Laboratory data

Measurements on Pb21Cu20Cl42(OH)40 (cumengite) yield a density of 4.6 g/cm³.
Measurements on Al (rolled, printed as specific gravity) yield a density of 2.71 g/cm³.
Measurements on AgGaSe2 (I-42d, chalcopyrite) yield a density of 5.71 g/cm³.
By experiment, one obtains for Au (specific gravity, coarsely rounded) a density of 19 g/cm³.
Measurements on PuO yield a density of 13.95 g/cm³.
Measurements on Ca5B12O23(H2O)9 (priceite) yield a density of 2.4 g/cm³.
By experiment, one obtains for CuGaSe2 (I-42d, chalcopyrite) a density of 5.45 g/cm³.
Measurements on ZrH2 (tetragonal, 298 K) yield a density of 5.62 g/cm³.